Experimental results

composition, source, Seebeck coefficient [μV/K]
"Zr (orientation average, 200 K)", experimental, 8.5
"CeC2 (I4/mmm, polycrystal, CaC2 type, 293 K)", experimental, -0.2